Laboratory data

Measurements on Al5Nb24Ti40V5Zr26 (Im-3m, bcc) yield a superconducting temperature of 5.5 K.

Measurements on HoMo6Se8 (Chevrel phase, rhombohedral) yield a superconducting temperature of 5.6 K.

By experiment, one obtains for TlBa2Ca2Cu3O9 (Tl-1223, optimally doped, nominal oxygen content) a superconducting temperature of 133 K.

By experiment, one obtains for Nb0.66Ir0.34 a superconducting temperature of 2.25 K.

Measurements on AsPd2 (hexagonal, annealed) yield a superconducting temperature of 0.6 K.

Measurements on Ga (amorphous, film, evaporated onto helium-cooled substrate) yield a superconducting temperature of 8.4 K.

By experiment, one obtains for Bi2Sr2CaCu2O8 (2212, zero resistance; measured cations Bi:Sr:Ca:Cu 33:30:15:29, oxygen content not determined) a superconducting temperature of 84 K.

By experiment, one obtains for Rb2CsC60 (fulleride) a superconducting temperature of 31.5 K.

By experiment, one obtains for Ga (α, crystalline) a superconducting temperature of 1.08 K.

Measurements on AgTe3 (cubic) yield a superconducting temperature of 2.6 K.

Measurements on Na2CsC60 (fcc, sample No. 2 of same nominal composition) yield a superconducting temperature of 14 K.

Measurements on Hg (β, zero field) yield a superconducting temperature of 3.95 K.

Measurements on B12Y yield a superconducting temperature of 4.7 K.

By experiment, one obtains for Ti0.3Nb0.7 a superconducting temperature of 10.1 K.

By experiment, one obtains for Tc (zero field) a superconducting temperature of 7.77 K.

By experiment, one obtains for Tl0.7Pb0.3Sr2CaCu2O7 (polycrystal, oxygen content 7-δ) a superconducting temperature of 44 K.

By experiment, one obtains for Hg0.8Tl0.2Ba2Ca2Cu3O8 (highest value) a superconducting temperature of 138 K.

Measurements on Yb1.2Mo6Se8 (Chevrel (PbMo6S8 type)) yield a superconducting temperature of 6.2 K.

Measurements on SN (polymeric (SN)x) yield a superconducting temperature of 0.26 K.

By experiment, one obtains for SrPd2Ge2 (I4/mmm, polycrystal, ThCr2Si2 type, onset) a superconducting temperature of 3.12 K.

Measurements on La1.9Sr0.1CuO4 yield a superconducting temperature of 26 K.

By experiment, one obtains for Al a superconducting temperature of 1.174 K.

By experiment, one obtains for Nb67Hf11Ti11Zr11 (Im-3m, film, bcc, 30 nm thick) a superconducting temperature of 2.69 K.

By experiment, one obtains for YBa2Cu4O8 (Cmmm, 124) a superconducting temperature of 80 K.